Laboratory data

According to lab measurements, CdTe (interdiffusion, chalcogen saturated, extrapolated to pure compound, for Se, 723 K) has a diffusion coefficient of 1e-13 cm²/s.
According to lab measurements, CuGaS2 (I-42d, for S, 1000 K) has a diffusion coefficient of 2e-12 cm²/s.
In the laboratory, Fe (Im-3m, α (bcc), for Fe, 1043 K) shows a diffusion coefficient of 1.04e-12 cm²/s.
In the laboratory, Zr (P63/mmc, α, random crystal orientation, for Zn, 1099 K) shows a diffusion coefficient of 2.8e-11 cm²/s.
According to lab measurements, Cu2O (oxygen pressure 2e-7 atm, for O, 985 K) has a diffusion coefficient of 1.3e-14 cm²/s.
According to lab measurements, La0.7Ca0.35CrO3 (ceramic, tracer, bulk lattice component, for O, 1173 K) has a diffusion coefficient of 5e-13 cm²/s.
According to lab measurements, NaCl (for Na, 1000 K) has a diffusion coefficient of 4e-09 cm²/s.
In the laboratory, Cu (for Zn, 1176 K) shows a diffusion coefficient of 1.1e-09 cm²/s.